When BN (film, RF sputtered) is measured, the static permittivity is 4.
Researchers measured PbTe (bulk crystal, n-type, n about 1-10 x 10^17 cm-3, 80 K) and found that its static permittivity is 900.
Researchers measured SmTaTi0.8Zr0.2O6 (ceramic, microwave frequency) and found that its static permittivity is 31.7.
Researchers measured Gd2(MoO4)3 (along c) and found that its static permittivity is 8.
When PbS (300 K) is measured, the static permittivity is 172.
When Bi0.65Na0.35Ti0.7Ni0.15Zr0.15O3 (film, perovskite, rhombohedral, at 100 kHz, sol-gel film, 298 K) is measured, the static permittivity is 348.
Researchers measured KH2AsO4 (tetragonal, unclamped, along a) and found that its static permittivity is 53.7.
Researchers measured Al2O3 (film, ALD gate insulator, 150 C process) and found that its static permittivity is 8.5.
When LiCl (static) is measured, the static permittivity is 11.05.
Researchers measured Al2O3 (ceramic, at 1 MHz, low porosity, 300 K) and found that its static permittivity is 10.
When BeO (ceramic, density 2.92 g/cm3) is measured, the static permittivity is 6.93.
Researchers measured Ca3MgNb2O9 (ceramic, at microwave frequency) and found that its static permittivity is 28.
Researchers measured NdYBaZn0.45Cu0.55O5 (ceramic, microwave frequency (GHz)) and found that its static permittivity is 17.1.
Researchers measured Na0.5K0.5NbO3 (ceramic, poled, eps33 at constant stress) and found that its static permittivity is 496.
When Pb(Mg0.3333Nb0.6667)0.67Ti0.33O3 (free (constant stress), small signal, poled, in the basal plane) is measured, the static permittivity is 1600.
Researchers measured Ca0.5Nd0.3333TiO3 (ceramic, at 3.2 GHz) and found that its static permittivity is 100.
When Co4Nb2O9 (ceramic, microwave frequency) is measured, the static permittivity is 11.
Researchers measured PbO (Pbcm, β-PbO massicot, orthorhombic) and found that its static permittivity is 25.9.
Researchers measured Mg2SiO4 (forsterite, dc, 298 K) and found that its static permittivity is 6.2.
When NiWO4 (at 5-500 kHz, along a, 298 K) is measured, the static permittivity is 17.4.
When Si3N4 (ceramic, at 8-10 GHz, reaction-bonded, extrapolated to zero porosity, 298 K) is measured, the static permittivity is 9.
When KAlSi3O8 (adularia, larger in-plane principal value, along principal axis in ac plane, 42.5 deg from c) is measured, the static permittivity is 5.33.
When Mg3Gd4Al44O75 (ceramic, magnetoplumbite, microwave frequency, nominal composition, minor unknown phase) is measured, the static permittivity is 18.3.
When LiTaO3 (constant stress (unclamped), along c, 298 K) is measured, the static permittivity is 47.